Laboratory data

Q: What static permittivity has been measured for SiO2 (amorphous, glass, at 9.4 GHz, 673 K)?
A: 3.84.

Q: What static permittivity has been measured for Si (Fd-3m, diamond, low frequency)?
A: 11.9.